[experimental] TlBa2Ca4Cu5O13: superconducting temperature = 105 K
[experimental] Pb0.5Sr2.5Y0.5Ca0.5Cu2O7 (oxygen-deficient, O content 7-delta): superconducting temperature = 59 K